BeO (film, anodic passive film on the metal) by measurement -> density 3 g/cm³
Fe (Armco iron, commercial purity) by measurement -> density 7.9 g/cm³
ZrS2 (hexagonal, theoretical density) by measurement -> density 3.8 g/cm³
Al2O3 (ceramic, engineering ceramic) by measurement -> density 3.9 g/cm³